| composition | microindentation hardness [GPa], experimental |
|---|---|
| GaAs | 7.5 |
| Mo2B5 (load 1 N, 298 K) | 21 |
| Ge | 7.8 |
| WC (δ-WC, hexagonal, side prism plane, approximate minimum) | 13 |